Values from experiment

| composition | formation enthalpy [kcal/mol], measured |
|---|---|
| CuSO4 (291 K) | -184.7 |
| ZnSe | -39.9 |
| GeS (298 K) | -17 |
| Ni3Ti (298 K) | -33.5 |
| SrMoO3 (298 K) | -295.6 |
| Mn(NH3)Cl2 (298.16 K) | -148.1 |
| Sr(OH)2 | -217.3 |
| Cs2O3 | -126 |
| CeAl4 (298 K) | -39 |
| VI3 (298 K) | -64.7 |
| Sr(NO3)2(H2O)4 (298 K) | -514.5 |
| UO2 (298 K) | -259.8 |
| CoO (291 K) | -57.5 |
| Co (face-centered cubic, relative to hexagonal Co, 298 K) | 0.11 |
| InSb (298 K) | -7.78 |
| Nb2O5 (298 K) | -455.2 |
| CrO2 (298 K) | -139 |
| Ca(IO3)2(H2O)6 (298 K) | -664.6 |
| H2B4O7 (298 K) | -676.5 |
| NaClO4 (298 K) | -92.18 |
| CsCl (298 K) | -106.9 |
| LiI(H2O)2 (298 K) | -212.81 |
| NaIO3 (298 K) | -117.28 |
| CrICl2 (298 K) | -100 |
| BeO (P63mc, wurtzite, 298 K) | -146 |
| NiP3 (298 K) | -37.7 |
| CuO (291 K) | -38.5 |
| CdI2 (CdI2 type, 298 K) | -48 |
| ZnP2 (298 K) | -24.3 |
| BaS2O8(H2O)4 (298 K) | -738.4 |
| Mo5Si3 (298 K) | -67.8 |
| Ag2S (α, acanthite, 298 K) | -7.73 |